Laboratory data

Measurements on AgZn3 (ε-phase (CuZn3) type) yield a unit cell of a = 2.826 Å, c = 4.469 Å.

By experiment, one obtains for Rb (Im-3m, A2, 293 K) a unit cell of a = 5.703 Å.

Measurements on CaTh(PO4)2 (powder, brabantite (monazite type), natural mineral, unheated) yield a unit cell of a = 6.726 Å, b = 6.933 Å, c = 6.447 Å.

By experiment, one obtains for Ce (Fm-3m, fcc, low-temperature collapsed phase) a unit cell of a = 4.85 Å.

Measurements on CsFeF3 (P63/mmc, 6L hexagonal perovskite) yield a unit cell of a = 6.158 Å, c = 14.855 Å.

By experiment, one obtains for V2AlC (MAX phase) a unit cell of c = 13.15 Å.

By experiment, one obtains for Li0.5Al2.5S4 (Fd-3m, spinel) a unit cell of a = 9.996 Å.

Measurements on AgGaS2 yield a unit cell of a = 5.742 Å, c = 10.26 Å.

Measurements on V2O3 (R-3c, D5_1 type (corundum)) yield a unit cell of a = 4.94 Å, c = 13.95 Å.

Measurements on K1.2Fe2F6 (orthorhombic tetragonal-tungsten-bronze type) yield a unit cell of a = 12.75 Å, b = 12.637 Å, c = 3.986 Å.

Measurements on Cd7Sb12O36F2 (cubic KSbO3 type) yield a unit cell of a = 9.195 Å.

Measurements on Ni(OH)2 (P-3m1, powder, CdI2 type) yield a unit cell of c = 4.626 Å.